Reported measurements

| formula | unit cell, measured |
|---|---|
| ErFe2Ge2 (I4/mmm, powder, ThCr2Si2 type) | a = 3.941 Å, c = 10.414 Å |
| SrO (cubic) | a = 5.156 Å |
| Bi (hex) | a = 4.546 Å, c = 11.86 Å |
| CaSiO3 (wollastonite-1A (triclinic)) | a = 7.94 Å, b = 7.32 Å, c = 7.07 Å |
| BaBe2Si2O7 (barylite) | a = 9.8 Å, b = 11.65 Å, c = 4.63 Å |
| Ge2Sn2Sb2Te7 (cubic, quenched metastable high-temperature phase) | a = 6.105 Å |
| LiF (Fm-3m, NaCl structure, 299 K) | a = 4.027 Å |
| Ce2O3 (P-3m1, A-type hexagonal, along a) | a = 3.88 Å |